Values from experiment

| formula | formation enthalpy [kcal/mol], measured |
|---|---|
| Fe3C (orthorhombic, 298 K) | 5.98 |
| Sb2S3 (298 K) | -36 |
| Li2B4O7 (polycrystal, 298 K) | -803.6 |
| SiC (β, cubic, 298 K) | -17.5 |
| MgAl2O4 (Fd-3m, spinel, 298 K) | -553 |
| Cr(OH)3 (298 K) | -247.1 |
| Al2O3 (298 K) | -380 |
| PbSO4 | -216 |
| K2UCl6 (298 K) | -461.8 |
| NaAl(SO4)2(H2O)12 (298 K) | -1434.7 |
| CuCl (298 K) | -32.6 |
| BaH2 (298.15 K) | -45.43 |
| Fe2SiO4 (298 K) | -353.85 |
| CsBH4 | -63 |
| PbO (298 K) | -53.05 |
| KI (relative to gaseous iodine, 298 K) | -86.4 |
| NaF (298 K) | -137.5 |
| CsH (298 K) | -11.92 |
| Cr2O3 (eskolaite, 298 K) | -271.5 |
| K2S4(H2O)0.5 | -151.3 |
| Cr23C6 (298 K) | -87.2 |
| TaSi2 (P6222, CrSi2 type, 298 K) | -26.2 |
| Tb2O3 (298 K) | -445.6 |
| Cr2O3 (298 K) | -268.8 |